Experimental results

Q: What cohesive energy has been measured for Ga (orthorhombic, atomisation enthalpy at 298 K, 298 K)?
A: 272 kJ/mol.

Q: What cohesive energy has been measured for Na2CO3 (enthalpy of atomisation at 298.15 K, 298.15 K)?
A: 2809.5 kJ/mol.

Q: What cohesive energy has been measured for W (enthalpy of atomisation at 298.15 K, 298 K)?
A: 851.4 kJ/mol.

Task: give the experimental result for Cu (standard enthalpy of atom combination, sign reversed).
Answer: cohesive energy 338.32 kJ/mol

Task: give the experimental result for Rb (Im-3m, bcc, enthalpy of sublimation).
Answer: cohesive energy 82 kJ/mol

Q: What cohesive energy has been measured for Si (standard atomisation enthalpy)?
A: 439 kJ/mol.

Task: give the experimental result for Y (enthalpy of atomization).
Answer: cohesive energy 423 kJ/mol

Q: What cohesive energy has been measured for Rb?
A: 81 kJ/mol.

Task: give the experimental result for NaNO3 (enthalpy of atomisation at 298 K, 298 K).
Answer: cohesive energy 1795.4 kJ/mol

Q: What cohesive energy has been measured for Yb (heat of sublimation)?
A: 159.8 kJ/mol.

Q: What cohesive energy has been measured for In (standard enthalpy of atomisation from the element's standard state, not 0 K energy)?
A: 240.4 kJ/mol.

Task: give the experimental result for Cu (atomization energy).
Answer: cohesive energy 337.5 kJ/mol

Q: What cohesive energy has been measured for Zn (atomisation enthalpy at 25 C, 298 K)?
A: 130.4 kJ/mol.

Q: What cohesive energy has been measured for Pa (0 K)?
A: 569 kJ/mol.

Task: give the experimental result for Zn (heat of atomization).
Answer: cohesive energy 131 kJ/mol

Q: What cohesive energy has been measured for Re (standard enthalpy of atomisation from the element's standard state, not 0 K energy)?
A: 775 kJ/mol.

Task: give the experimental result for Pr (sublimation enthalpy at 25 C, 298 K).
Answer: cohesive energy 373.29 kJ/mol

Task: give the experimental result for Ru (standard enthalpy of atomization).
Answer: cohesive energy 643 kJ/mol

Q: What cohesive energy has been measured for Ti (atomization enthalpy at 298 K, not 0 K, 298 K)?
A: 473 kJ/mol.

Task: give the experimental result for K (standard enthalpy of atomisation at 298 K, 298 K).
Answer: cohesive energy 90 kJ/mol

Task: give the experimental result for Pd (sublimation enthalpy at 298 K, 298 K).
Answer: cohesive energy 376.6 kJ/mol

Task: give the experimental result for Co (standard enthalpy of atomization at 25 C, most stable form, 298 K).
Answer: cohesive energy 439 kJ/mol

Q: What cohesive energy has been measured for Bi (sublimation enthalpy)?
A: 209 kJ/mol.

Task: give the experimental result for Sc (sublimation enthalpy to monatomic gas at 298 K, 298 K).
Answer: cohesive energy 377.8 kJ/mol